Measurements on Ga0.49In0.51P (film, with GaAs, GaAs's edge is higher) yield a size of the valence band offset of 0.238 eV.